Ti16S21 (R-3m, 21R) was studied experimentally, and its unit cell equals a = 3.441 Å, c = 60.48 Å.
As measured, YTa0.9Nb0.1O4 (powder, M' (monoclinic), Eu-activated phosphor, Li2SO4 flux) is found to have a unit cell of a = 5.303 Å, c = 5.116 Å.
As measured, CuY3.33Pb1.5S7 (monoclinic) is found to have a unit cell of a = 13.025 Å, b = 3.942 Å, c = 12.067 Å.
As measured, (Co0.6Mn0.4)2(H2O)BP3O9(OH)4 (orthorhombic) is found to have a unit cell of a = 7.136 Å, b = 8.732 Å, c = 16.405 Å.
VO2 (P42/mnm, rutile, 360 K) was studied experimentally, and its unit cell equals a = 4.554 Å, c = 2.85 Å.
Sr(Co0.5Re0.5)O3 (tetragonal) was studied experimentally, and its unit cell equals a = 7.88 Å, c = 7.98 Å.
Rh2P (Fm-3m, fluorite type) was studied experimentally, and its unit cell equals a = 5.51 Å.
As measured, Pb3Bi2S6 (lillianite, orthorhombic, synthetic, at 0.1 MPa) is found to have a unit cell of a = 13.54 Å, b = 20.637 Å, c = 4.11 Å.
As measured, ZrB2 (P6/mmm, AlB2 type) is found to have a unit cell of a = 3.167 Å.
As measured, CaCeAl2MgSi3O12(OH) (dissakisite-(Ce), natural mineral, mixed rare earths) is found to have a unit cell of a = 8.905 Å, b = 5.684 Å, c = 10.113 Å.
As measured, Rb2Co3(H2O)2B4P6O24(OH)2 (orthorhombic) is found to have a unit cell of a = 9.501 Å, b = 12.272 Å, c = 20.074 Å.
As measured, Co(NH3)6I3 (cubic) is found to have a unit cell of a = 10.89 Å.